Experimental results

Experiment gives GaAs (298 K) a static permittivity of 12.

Experiment gives SiO2 (amorphous, film, epitaxial-process deposited oxide, at 1 MHz) a static permittivity of 3.5.

Experiments find that Cd3As2 (along c, 4 K) has a static permittivity of 18.

Experiments find that CaTiO3 (ceramic, at 1 MHz, 293 K) has a static permittivity of 162.